Laboratory data

| formula | unit cell, lab-measured |
|---|---|
| Y3Ni7B2C (P63/mmc, 298 K) | a = 4.99 Å, c = 13.94 Å |
| AlPO4 (C8) | a = 4.93 Å, c = 10.93 Å |
| Ca4Sm6Si6O24(OH)2 (apatite, hydrothermally synthesized) | a = 9.5 Å, c = 6.94 Å |
| Ag2HgI4 (E3_1 type) | a = 6.35 Å |
| AlN (P63mc, film, wurtzite, c-plane epitaxial film on sapphire, slight compressive strain) | a = 3.11 Å |
| LiMgN (filled zincblende) | a = 4.97 Å |
| CaAl12O19 (P63/mmc, magnetoplumbite) | a = 5.55 Å, c = 21.87 Å |
| FeOOH (feroxyhyte (δ'), disordered CdI2 type) | a = 2.95 Å, c = 4.53 Å |